| compound | electron affinity [eV], measured |
|---|---|
| InSb | 4.6 |